[measured] Au4V: Curie temperature = 52 K
[measured] Pr0.5Na0.05Sr0.45MnO3: Curie temperature = 270 K
[measured] MnSi (P213, B20, helimagnetic ordering): Curie temperature = 29.5 K
[measured] Ni2MnSn (Fm-3m, L2_1): Curie temperature = 340 K
[measured] Zn0.5Li0.5Fe2O3.5F0.5 (approximate): Curie temperature = 593 K
[measured] Cu2MnAl: Curie temperature = 603 K
[measured] CoFe2O4: Curie temperature = 812 K
[measured] Gd5Ge2Si2 (given as magnetic transition temperature): Curie temperature = 276 K
[measured] UCo0.5Sb2: Curie temperature = 64.5 K
[measured] YbNi4P2: Curie temperature = 0.17 K
[measured] UCu2Ge2 (I4/mmm, ThCr2Si2 type, antiferromagnetic below 25 K): Curie temperature = 100 K
[measured] CrO2 (rutile): Curie temperature = 383 K
[measured] LuFe2: Curie temperature = 610 K
[measured] CuV1.75Cr0.25S4: Curie temperature = 8 K
[measured] Tb (hexagonal): Curie temperature = 221 K
[measured] FeB (Pnma, FeB type): Curie temperature = 594 K
[measured] LaCoO3 (film, epitaxially strained on LSAT(111), ferromagnetic or ferrimagnetic): Curie temperature = 24 K
[measured] Nd0.5Sr0.5MnO3 (at 0.05 T; charge-ordered antiferromagnetic phase forms below 140 K): Curie temperature = 260 K
[measured] Rb2CrCl3Br: Curie temperature = 55 K
[measured] GdCo3: Curie temperature = 612 K
[measured] Tb2Fe14BH4.4: Curie temperature = 657 K
[measured] Zr0.9Hf0.1Zn2 (Fd-3m, cubic Laves, MgCu2 type): Curie temperature = 10 K
[measured] Ni50Mn35In15 (film, austenite, austenite phase, 655 nm sputtered film on Si, 200 Oe): Curie temperature = 317 K
[measured] Ga0.983Mn0.017As (film, as grown, unannealed; composition from total Mn concentration): Curie temperature = 40 K